Measurements on Ni (at very dilute Ir impurity in Ni host, for Ir, 4.2 K) yield a hyperfine field of 46 T.

Measurements on YFe11Ti (I4/mmm, ThMn12 type, average over Fe sites, extrapolated from higher temperatures, for Fe, 4.2 K) yield a hyperfine field of 27 T.